[measured] HgSO4: unit cell = a = 4.817 Å, b = 6.577 Å, c = 4.783 Å
[measured] YbS1.7 (P-4b2, tetragonal superstructure of Cu2Sb type): unit cell = a = 7.573 Å, c = 7.764 Å
[measured] Sr(Rh0.5Sb0.5)O3 (orthorhombic perovskite): unit cell = a = 5.77 Å, b = 5.55 Å, c = 7.99 Å
[measured] Cu8GeSe6 (β, hexagonal): unit cell = c = 11.75 Å